Measured properties

| formula | defect level below the conduction band [meV], experimental |
|---|---|
| SiC (4H, donor, hexagonal site, n-type 1.5e17 cm-3, for N) | 53 |
| SiC (6H, donor, approximate, for N) | 85 |
| Al0.3Ga0.7As (film, apparent thermal emission activation energy, undoped MOVPE layer, for EL2) | 820 |
| Si (diamond, donor, substitutional, approximate value, for As) | 50 |
| Si (donor, Nd 1.4e16 cm-3, for As) | 53.64 |
| Si (double donor, shallow level, formed by 100 h at 600 C, for oxygen-related donor) | 21 |
| SiC (R3m, 15R, donor, h-site, for N, 4 K) | 64 |
| SiC (P63mc, 4H, donor, shallower of two levels, for P) | 54 |
| ZnO (P63mc, wurtzite, shallow donor, for H) | 35 |
| GaN (donor, approximate value, for Si) | 20 |
| C (diamond, donor, from pair-spectrum simulation, uncertainty 50 meV, for P) | 630 |
| Si (donor, for Ti) | 290 |
| GaAs (donor, Ga site, for Si) | 6 |
| GaAs (donor, As site, for Se) | 5.816 |
| SnO2 (donor, after exposure to H2, for H) | 50 |
| Ga2O3 (β, shallow donor, for Si) | 30 |
| Si (donor, excited state 3p±, for As) | 3.1 |
| SiC (P63mc, 6H, donor, cubic sites, N_D 2.3e17 cm-3, for N) | 119 |
| GaN (donor, Ga site, for Si) | 30.2 |
| SiC (film, 4H, donor, hexagonal site, extrapolated to zero doping, for N) | 70.9 |
| Si (donor, 1s(A1) ground state, for P) | 45.31 |
| SiC (P63mc, 6H, donor, k1 site, for N) | 137.6 |
| Ge (donor, neutral, ground state, for Bi) | 12.68 |
| InP (donor, for Te) | 7 |